formula, source, piezoelectric coefficient d13 [pC/N]
LiH3(SeO3)2, lab-measured, -12.1